Y₂GdSbO₇
Band gap: 2.44 eV

Y₃Ga₅O₁₂
Band gap: 6.6 eV